[experimental] Nd5Fe2B6 (R-3m, for Fe, along c, 1.8 K): ordered moment = 0.8 μB
[experimental] ErBa2Fe3O8 (P4/mmm, for Fe, 10 K): ordered moment = 3.8 μB
[experimental] Fe3Al (Fe_B site, rock-salt-type sublattice with Al, for Fe): ordered moment = 2.14 μB
[experimental] USb (antiferromagnetic, for U): ordered moment = 2.82 μB
[experimental] Fe3Si (Fm-3m, DO3, Fe [A,C] site, 4 Fe and 4 Si neighbours, for Fe): ordered moment = 1.35 μB
[experimental] CrSb (P63/mmc, NiAs type, antiferromagnetic, for Cr): ordered moment = 3 μB
[experimental] Ce2Fe14BH3.7 (P42/mnm, 4c site, for Fe, 30 K): ordered moment = 2.25 μB
[experimental] MnS (Fm-3m, α, for Mn, 4.2 K): ordered moment = 5 μB
[experimental] YBa2Cu2.7Fe0.3O6.67 (powder, saturation, Cu2 plane site, mixed Cu/Fe, for Cu): ordered moment = 0.36 μB
[experimental] UPSe (P4/nmm, ZrSiS type, for U): ordered moment = 1.4 μB
[experimental] YbBa2Cu3O7 (saturation moment, for Yb, along b): ordered moment = 1.4 μB
[experimental] Fe3Al (Fm-3m, DO3, D site, eight Fe nearest neighbours, for Fe): ordered moment = 2.14 μB